## HBO2 (III, orthorhombic, alternative value, 298 K)
Lab-measured results
formation enthalpy: -790.86 kJ/mol

## CaMoO4 (powellite, 298 K)
Lab-measured results
formation enthalpy: -1541.4 kJ/mol

## Nb2O5 (298 K)
Lab-measured results
formation enthalpy: -1939 kJ/mol

## Al2TiO5 (298 K)
Lab-measured results
formation enthalpy: -2607 kJ/mol